Reported measurements

InSb (F-43m, sphalerite, direct, photogalvanomagnetic, 1.8 K) was studied experimentally, and its band gap equals 0.24 eV.
AgIn5S8 (Fd-3m, cubic spinel, direct, 96 K) was studied experimentally, and its band gap equals 1.9 eV.